## LiTaO3 (congruent-grown)
Experimental results
ferroelectric Curie temperature: 600 °C